{"formula": "Na3Zr2Si2PO12 (NASICON, for Na)", "source": "measured", "activation energy of ionic conduction [eV]": 0.29}
{"formula": "HfO2 (ceramic, monoclinic, at pO2 of 1e-10 bar, for O, 1050 to 1200 K)", "source": "measured", "activation energy of ionic conduction [eV]": 0.7}
{"formula": "Zr0.85Ca0.15O1.85 (Fm-3m, ceramic, cubic fluorite, high-temperature range, oxygen partial pressure 1e-9 atm, for O)", "source": "measured", "activation energy of ionic conduction [eV]": 1.132}
{"formula": "AgI (α, approximate, Ag+ jumps between tetrahedral sites, for Ag)", "source": "measured", "activation energy of ionic conduction [eV]": 0.05}
{"formula": "Li14Zn(GeO4)4 (for Li)", "source": "measured", "activation energy of ionic conduction [eV]": 0.56}
{"formula": "(ZrO2)0.97(Y2O3)0.03 (ceramic, tetragonal, extrinsic, grain interior, from sigma*T Arrhenius plot, for O, 473 to 773 K)", "source": "measured", "activation energy of ionic conduction [eV]": 0.92}
{"formula": "Cu2Se (Fm-3m, β, Cu+ ion migration, high-temperature phase, for Cu)", "source": "measured", "activation energy of ionic conduction [eV]": 0.14}
{"formula": "Ca(N3)2 (powder, pressed powder, 293 to 373 K)", "source": "measured", "activation energy of ionic conduction [eV]": 0.23}
{"formula": "Na3PS4 (polycrystal, solution-synthesised in DME, 99% dense, for Na)", "source": "measured", "activation energy of ionic conduction [eV]": 0.34}
{"formula": "LiFePO4 (nominally pure, for Li, along b)", "source": "measured", "activation energy of ionic conduction [eV]": 0.62}
{"formula": "SiO2 (quartz, extrinsic, impurity ions Na, K and Li, along c)", "source": "measured", "activation energy of ionic conduction [eV]": 0.88}
{"formula": "Y0.05Mo0.05Er0.05Bi0.85O1.575 (Fm-3m, ceramic, cubic fluorite, low-temperature range, for O, 723 to 873 K)", "source": "measured", "activation energy of ionic conduction [eV]": 1.0317}
{"formula": "Ca0.15Zr0.85O1.85 (Fm-3m, cubic fluorite, approximate typical value for stabilised zirconia, for O)", "source": "measured", "activation energy of ionic conduction [eV]": 1.3}
{"formula": "Li7P3S11 (triclinic, glass-ceramic, for Li)", "source": "measured", "activation energy of ionic conduction [eV]": 0.176}
{"formula": "CuI (ß, for Cu)", "source": "measured", "activation energy of ionic conduction [eV]": 1.1}
{"formula": "Li3PS4 (thio-LISICON, for Li)", "source": "measured", "activation energy of ionic conduction [eV]": 0.47}